Laboratory data

| composition | refractive index, measured |
|---|---|
| LiB3O5 (at 253.7 nm, middle principal value) | 1.6582 |
| LiClO4(H2O)3 (P63mc, at 589 nm, H4_18, in the basal plane) | 1.482 |
| Cu3(CO3)2(OH)2 (P21/c, at 589 nm, azurite, greatest principal value) | 1.838 |
| Mg2Al4Si5O18 (at 589 nm, cordierite, middle principal value) | 1.55 |
| SiO2 (amorphous, film, thermally grown) | 1.46 |
| Tb2O3 (at 589 nm) | 1.964 |
| CrO(OH) (at 589 nm, along c) | 1.975 |
| BaCO3 (Pnma, aragonite type, average over the principal directions) | 1.62 |
| NiSO4(H2O)6 (at 589 nm, retgersite, in the basal plane) | 1.5109 |
| HfO2 (film, at 633 nm) | 2.01 |
| AlPO4(H2O)2 (at 589 nm, metavariscite, least principal value) | 1.551 |
| Ca3(PO4)2 (at 589 nm, least principal value) | 1.626 |
| Si3N4 (amorphous, film, nominal value for stoichiometric nitride) | 2 |
| Na2Si4O9(H2O)5 (at 589 nm, makatite, greatest principal value) | 1.487 |
| Se (amorphous, at about 1-5 um) | 2.45 |
| Er(BrO3)3(H2O)9 (at 589 nm, least principal value) | 1.555 |
| InP (at 99.1 nm) | 0.754 |
| AlN (at 3e+06 nm, millimetre-wave) | 2.88 |
| KAlSi3O8 (P-1, at 589 nm, microcline, greatest principal value) | 1.528 |
| Al2(SO4)3(H2O)12.5 (at 589 nm, alunogen, dehydrated by heating to 75 C, water content approximate, least principal value) | 1.483 |
| Al2O3 (R-3c, ruby, Cr3+-doped laser crystal, in the basal plane) | 1.763 |
| C (Fd-3m, at 589 nm, diamond, natural diamond) | 2.419 |
| SnO2 (P42/mnm, at 800 nm, rutile, approximate value, in the basal plane) | 1.97 |
| ZrSiO4 (at 590 nm, zircon, high zircon, in the basal plane) | 1.96 |